| compound | Curie-Weiss temperature [K], experimental |
|---|---|
| NiCl2 (Curie-Weiss fit above about 138 K) | 67 |
| Cs2CuF4 | 14 |